As measured, RbHZn2(PO4)2 (P-1, X-ray density, 293 K) is found to have a density of 3.253 g/cm³.
La4Ge3S12 (R3c, Ge3La4S12 type, directly measured density) was studied experimentally, and its density equals 4.29 g/cm³.
As measured, Ni (Fm-3m, fcc, from unit cell) is found to have a density of 8.91 g/cm³.
MnFe2(PO4)2(OH)2(H2O)8 (P21/c, pseudolaueite, measured specific gravity) was studied experimentally, and its density equals 2.46 g/cm³.
As measured, Bi (approximate mean of several sources) is found to have a density of 9.82 g/cm³.
As measured, MnP4 (P-1, triclinic 6-layer (6L), 298 K) is found to have a density of 4.07 g/cm³.
ErH3 (hexagonal, approximate) was studied experimentally, and its density equals 7.6 g/cm³.
As measured, SrF2 (cubic) is found to have a density of 4.24 g/cm³.
As measured, Mo0.682Re0.318 (bcc, composition converted from weight percent, 293 K) is found to have a density of 13.7 g/cm³.
As measured, Cu0.959Zn0.041 (300 K) is found to have a density of 8.941 g/cm³.
K2ZrF6 (monoclinic crystal) was studied experimentally, and its density equals 3.48 g/cm³.
La2NiO4 (Fmmm, powder, from literature cell parameters, 298 K) was studied experimentally, and its density equals 7.02 g/cm³.
As measured, SrSO4 (celestite, specific gravity of mineral) is found to have a density of 4 g/cm³.
As measured, CaMg2Cl6(H2O)12 (tachyhydrite) is found to have a density of 1.66 g/cm³.
As measured, NH2SO3H (orthorhombic, 298 K) is found to have a density of 2.126 g/cm³.
ZnI2 (hexagonal) was studied experimentally, and its density equals 4.74 g/cm³.